Values from experiment

Q: What refractive index has been measured for CaTe3O8 (C2/c, at 589 nm, carlfriesite, middle principal value)?
A: 2.095.